Ni3ZnN is a metal, with no band gap. It takes around 1.0 eV to lift an electron across the band gap of Cu2ZnSnSe4. ZnCr2Se4 and Zn2NF have band gaps of 1.28 and 2.8 eV, respectively.